Values from experiment

compound	Curie temperature (experimental) [K]
NiMnSb (F-43m, half-Heusler C1b, approximate)	730
NiCr2O4 (spinel)	70
La1.2Sr1.8Mn2O7	126
Au3.9Ag0.1V	28
Tm3Fe5O12 (garnet)	549
NiFeAlO4 (spinel)	444
Fe0.48Rh0.52 (Pm-3m, CsCl (B2), high-temperature ferromagnetic phase, antiferromagnetic below about 350 K)	675
La0.55Y0.15Ca0.3MnO3 (ceramic, orthorhombic perovskite, broad transition, antiferromagnetic component at low temperature)	95